Measured properties

compound	Young's modulus (experimental) [GPa]
SiC (film, nanobeam, from linear part of load-deflection curve)	400